Laboratory data

Experiments find that KBr (at 30000 nm) has a refractive index of 1.4.